Experiments find that YAlO3 (along c, 298 K) has a thermal conductivity of 13.3 W/(m K).
Experiment gives ZrSi2 (ceramic, pressed and sintered, 298 K) a thermal conductivity of 18 W/(m K).
Experiments find that ZnO (ceramic, 1073 K) has a thermal conductivity of 5.3 W/(m K).
Experiment gives C (Fd-3m, diamond, type II, 298 K) a thermal conductivity of 2400 W/(m K).
Experiments find that Al2O3 (ceramic, purity >99.9%, density 3.96-3.98 g/cm3, 298 K) has a thermal conductivity of 38.9 W/(m K).
Experiments find that CaO (1000 K) has a thermal conductivity of 10 W/(m K).
Experiments find that Nb3Sn (4.2 K) has a thermal conductivity of 0.04 W/(m K).
Experiment gives SiO2 (quartz, along c, 422 K) a thermal conductivity of 9 W/(m K).
Experiments find that AgBr (cubic, 273 K) has a thermal conductivity of 1.21 W/(m K).
Experiment gives Al2O3 (ceramic, as-made substrate) a thermal conductivity of 18 W/(m K).
Experiment gives HfO2 (monoclinic) a thermal conductivity of 3 W/(m K).
Experiment gives Mo (2000 K) a thermal conductivity of 90 W/(m K).
Experiment gives MgAl2O4 (Fd-3m, ceramic, spinel, 573 K) a thermal conductivity of 14.9 W/(m K).
Experiments find that Al2O3 (ceramic, typical substrate value) has a thermal conductivity of 20 W/(m K).
Experiments find that LaCrO3 (ceramic, approximate typical value, dense, fine-grained, 773 K) has a thermal conductivity of 4 W/(m K).
Experiments find that Al2O3 (ceramic, dense, 99.5% Al2O3, 373 K) has a thermal conductivity of 19.7 W/(m K).
Experiments find that Y0.065Zr0.935O1.9675 (ceramic, sintered powder, 900 K) has a thermal conductivity of 1.6 W/(m K).
Experiment gives MoSi2 (293 K) a thermal conductivity of 48.5 W/(m K).
Experiments find that U0.747Mo0.253 (bcc, 298 K) has a thermal conductivity of 13.8 W/(m K).
Experiment gives Dy (along c, 80 K) a thermal conductivity of 11.7 W/(m K).
Experiment gives U4O9 (ceramic, sintered, 7.5% porosity, 200 to 300 K) a thermal conductivity of 1.42 W/(m K).
Experiment gives ZrN (1773 K) a thermal conductivity of 26 W/(m K).
Experiment gives Ti3SiC2 (lattice part, 298 K) a thermal conductivity of 3.8 W/(m K).
Experiments find that Al (listed for metal coatings, 298 K) has a thermal conductivity of 237 W/(m K).
Experiment gives ZnO (ceramic, approximate, 1273 K) a thermal conductivity of 5 W/(m K).
Experiment gives Co2MnSi (total, 300 K) a thermal conductivity of 79 W/(m K).
Experiments find that Fe0.879Si0.121 (6.5 wt% Si alloy, 304 K) has a thermal conductivity of 18.8 W/(m K).
Experiments find that Y (total, at twice the Debye temperature) has a thermal conductivity of 16 W/(m K).
Experiments find that NaAlSi3O8 (albite) has a thermal conductivity of 2.3 W/(m K).
Experiment gives Ni a thermal conductivity of 90.6 W/(m K).
Experiment gives LuVO4 (I41/amd, undoped, approximate literature average, along c) a thermal conductivity of 8 W/(m K).
Experiment gives Ge42Se58 (amorphous, 298 K) a thermal conductivity of 0.373 W/(m K).